Values from experiment

| formula | refractive index, measured |
|---|---|
| KCa4FSi8O20(H2O)8 (P4/mnc, at 589 nm, apophyllite, along c) | 1.537 |
| Al2SiO4F2 (at 589 nm, topaz, natural, 20.37% F, 0.19% water, greatest principal value) | 1.6176 |
| GaAs (at 826.6 nm) | 3.67 |
| K2Ca23Si12O48 (at 589 nm, probably hexagonal, along c) | 1.703 |
| MgAlBO4 (Pnma, at 589 nm, sinhalite, greatest principal value) | 1.707 |
| ZrSiO4 (I41/amd, at 589 nm, zircon, high to medium type, in the basal plane) | 1.925 |
| Ca2Pb3(PO4)3Cl (at 589 nm, along c) | 1.928 |
| Ca5(PO4)3Cl (at 589 nm, chlorapatite, synthetic, along c) | 1.664 |
| Pb3MgTa2O9 (cubic perovskite) | 2.475 |
| C (Fd-3m, at 589 nm, diamond, yellow light) | 2.42 |
| ZnSiF6(H2O)6 (at 589 nm, middle principal value) | 1.3824 |
| Mg(UO2)2(PO4)2(H2O)8 (P4/mmm, at 589 nm, meta-saleeite, along c) | 1.562 |
| NaPrF4 (P-6, hexagonal, in the basal plane) | 1.494 |
| Ge (at 1800 nm, 293 K) | 4.1404 |
| Al2O3 (corundum, ruby) | 1.779 |
| FeAsO4(H2O)2 (at 589 nm, scorodite, middle principal value) | 1.796 |